Values from experiment

By experiment, one obtains for Fe2O3 (rhombohedral, 298 K) a formation enthalpy of -823.6 kJ/mol. Measurements on Fe4N (298 K) yield a formation enthalpy of -11.088 kJ/mol. By experiment, one obtains for SrSiO3 (298 K) a formation enthalpy of -1633.9 kJ/mol. By experiment, one obtains for MgHg2 (298 K) a formation enthalpy of -60.5 kJ/mol. Measurements on PbS2O3 (298.15 K) yield a formation enthalpy of -661.3 kJ/mol. Measurements on Th3N4 (298 K) yield a formation enthalpy of -1290 kJ/mol. By experiment, one obtains for KMg3AlSi3O10(OH)2 (phlogopite (ordered), 298 K) a formation enthalpy of -6246 kJ/mol. By experiment, one obtains for CsH (cubic) a formation enthalpy of -50 kJ/mol. By experiment, one obtains for Ca2SiO4 (gamma) a formation enthalpy of -2317.9 kJ/mol. By experiment, one obtains for ZnS (β) a formation enthalpy of -203 kJ/mol. By experiment, one obtains for KBr a formation enthalpy of -390.4 kJ/mol. Measurements on SnS (marked uncertain, 298 K) yield a formation enthalpy of -100.4 kJ/mol. By experiment, one obtains for FeSi a formation enthalpy of -73.64 kJ/mol. By experiment, one obtains for S (monoclinic, relative to orthorhombic sulfur, 298 K) a formation enthalpy of 0.297 kJ/mol. By experiment, one obtains for Pu2O3 (298.15 K) a formation enthalpy of -1656 kJ/mol. Measurements on BaI2(NH3)10 yield a formation enthalpy of -1530 kJ/mol.